Table 5. Band gap of some solids
Material	$E_g$ (eV)
nickelous bromide	3.5
CsPbBr2Cl	2.57